Reported measurements

## YNiB3 (P4/mmm, approximate)
Experimental results
superconducting temperature: 4.5 K

## La0.99Yb0.01
Experimental results
superconducting temperature: 5.5 K

## Na0.65Fe1.93Se2
Experimental results
superconducting temperature: 37 K

## ScRh2 (Fd-3m, C15)
Experimental results
superconducting temperature: 6.2 K